GaAs (deep donor EL2, thermal activation energy of electron concentration, for As antisite on Ga site) was studied experimentally, and its defect level below the conduction band equals 0.8 eV.
As measured, SiC (4H, hexagonal site, n-type 50 um epilayer, for Ti) is found to have a defect level below the conduction band of 0.13 eV.
As measured, GaP (electron trap, thermal activation energy, thought same level as 0.85 eV, for Cr) is found to have a defect level below the conduction band of 1 eV.
As measured, Ga2O3 (film, donor, for Si) is found to have a defect level below the conduction band of 0.036 eV.
As measured, SiC (P63mc, 6H, acceptor, isolated V on Si site, for V) is found to have a defect level below the conduction band of 0.66 eV.
As measured, CdTe (deep double donor, +1/+2 transition, Cd site, for Sn, 4.2 K) is found to have a defect level below the conduction band of 0.85 eV.
As measured, Si (double donor, +/++, formed at 350-500 C, for oxygen thermal donor) is found to have a defect level below the conduction band of 0.13 eV.
GaP (isoelectronic electron trap, approximate, for Zn-O nearest-neighbour complex) was studied experimentally, and its defect level below the conduction band equals 0.3 eV.
Si (Pt-H1 level, for Pt-H complex) was studied experimentally, and its defect level below the conduction band equals 0.5 eV.
As measured, Si (single acceptor, 0/-, enthalpy, for divacancy, 182 to 266 K) is found to have a defect level below the conduction band of 0.42 eV.
As measured, Si (acceptor, VO(0/-), n-type FZ, He irradiated, for vacancy-oxygen pair) is found to have a defect level below the conduction band of 0.16 eV.
Ge (donor, from temperature dependence of spike magnitude, 3E15 Sb per cm3, for Sb) was studied experimentally, and its defect level below the conduction band equals 0.0098 eV.
As measured, Si (acceptor, substitutional Au, interstitial V, for Au-V pair) is found to have a defect level below the conduction band of 0.2 eV.
Si (metastable defect, for substitutional P-interstitial C pair) was studied experimentally, and its defect level below the conduction band equals 0.21 eV.
ZnS (F-43m, cubic, for S vacancy) was studied experimentally, and its defect level below the conduction band equals 0.17 eV.
FeSi2 (ceramic, low-temperature semiconducting phase, donor, Fe0.9Co0.1Si2, heavily doped, for Co) was studied experimentally, and its defect level below the conduction band equals 0.013 eV.